| formula | superconducting temperature [K], measured |
|---|---|
| La80Au20 (amorphous, metallic glass) | 3.5 |
| Th0.5Y0.5 | 1.2 |
| TlBa2CaCu2O7 (P4/mmm, Tl-1212) | 90 |
| HoMo6S8 (Chevrel phase) | 2.1 |
| TlCaBa2Cu2O7 (P4/mmm, maximum value) | 103 |
| InMg3 (Pm-3m, AuCu3 type) | 2.2 |
| Bi2Sr2Ca2Cu3O10 (tetragonal, maximum reported Tc) | 110 |
| Ba0.6K0.4BiO3 | 26 |